Laboratory data

formula	diffusion prefactor D0 (measured) [cm²/s]
InSb (average D, high concentration, for Cd)	0.00013
CaF2 (Fm-3m, fluorite, extrinsic, for Ca)	0.0001
SiO2 (amorphous, fused silica, Herasil silica glass, homogeneous, for Na, 1073 to 1373 K)	0.0063
Co0.49Ni0.51 (polycrystal, ferromagnetic region, for Ni, 974 to 1072 K)	0.36
Hf (α (hcp), self-diffusion, first of two listed values, pairs with 3.84 eV, for Hf)	0.86
Fe (γ, for N)	0.1
Be (protium, absence of trapping, for H)	3e-07
Fe (for H)	0.0005